Laboratory data

- Tm: heat of fusion (measured) 4.025 kcal/mol